Experiment gives B (approximate value) a band gap of 1.7 eV.
Experiment gives BeTe a band gap of 2.8 eV.
Experiments find that Si (0 K) has a band gap of 1.2 eV.
Experiments find that As2Se3 (amorphous) has a band gap of 1.5 eV.